Band gap
- CeNi2Ge2: 0 eV
- NiAs: 0 eV
- Ni2MnGa: 0 eV
- Cu0.75Ni0.25: 0 eV
- Ni2Si: 0 eV
- NiSc2: 0 eV